Measured properties

## Al2O3 (ceramic, sintered, 373 K)
Measured results
thermal conductivity: 26 W/(m K)

## Cu (pure, 473 K)
Measured results
thermal conductivity: 380 W/(m K)

## Si3N4 (ceramic, sintered, 293 K)
Measured results
thermal conductivity: 30 W/(m K)

## ZrC (cubic, 293 K)
Measured results
thermal conductivity: 21 W/(m K)

## YAlO3 (Tm-doped laser crystal)
Measured results
thermal conductivity: 11 W/(m K)

## LiSrAlF6 (Cr-doped, along c, 298 K)
Measured results
thermal conductivity: 3.3 W/(m K)

## Ag (293 K)
Measured results
thermal conductivity: 408 W/(m K)

## Y3Sc2Al3O12 (garnet, Nd,Cr-doped laser crystal)
Measured results
thermal conductivity: 11 W/(m K)

## Si
Measured results
thermal conductivity: 135 W/(m K)

## Zn0.5Mg0.5Ga2O4 (Fd-3m, spinel, 298 K)
Measured results
thermal conductivity: 10 W/(m K)

## Be (70 K)
Measured results
thermal conductivity: 2240 W/(m K)

## Sn0.96Ge0.04Se (polycrystal, p-type, perpendicular to pressing direction, 823 K)
Measured results
thermal conductivity: 0.7 W/(m K)

## Ni (573 K)
Measured results
thermal conductivity: 64 W/(m K)

## Ag (99.99% pure, 173 K)
Measured results
thermal conductivity: 431 W/(m K)

## Al2O3 (sapphire, 373 K)
Measured results
thermal conductivity: 30 W/(m K)

## Ca (polycrystal, 99% pure, 200 K)
Measured results
thermal conductivity: 189 W/(m K)

## W (bcc, 1600 K)
Measured results
thermal conductivity: 109 W/(m K)

## U (highest-purity specimen, 100 K)
Measured results
thermal conductivity: 23 W/(m K)

## Nb (bcc)
Measured results
thermal conductivity: 48 W/(m K)

## Cu26Ta2Sn5.5S32 (P-43n, colusite, total, p-type, 670 K)
Measured results
thermal conductivity: 0.5 W/(m K)

## SiC (ceramic, hot-pressed, <1% porosity)
Measured results
thermal conductivity: 65 W/(m K)

## Mg1.8Fe0.2SiO4 (olivine, 1073 K)
Measured results
thermal conductivity: 2.7 W/(m K)

## Tl (hcp, 293 K)
Measured results
thermal conductivity: 46 W/(m K)

## CeB6 (293 K)
Measured results
thermal conductivity: 34 W/(m K)

## Gd3Sc2Al3O12 (83 K)
Measured results
thermal conductivity: 12 W/(m K)

## Al2O3 (hexagonal, 1273 K)
Measured results
thermal conductivity: 5.9 W/(m K)

## K2Bi8Se13 (β, total, undoped n-type, 298 K)
Measured results
thermal conductivity: 1.3 W/(m K)

## Cr (473 K)
Measured results
thermal conductivity: 86 W/(m K)

## ThB4 (approximate value, 2003 K)
Measured results
thermal conductivity: 41 W/(m K)

## ZrO2 (ceramic, 673 K)
Measured results
thermal conductivity: 2 W/(m K)

## Cu0.169Ni0.831 (293 K)
Measured results
thermal conductivity: 26 W/(m K)

## Zn (solid at the melting point)
Measured results
thermal conductivity: 90 W/(m K)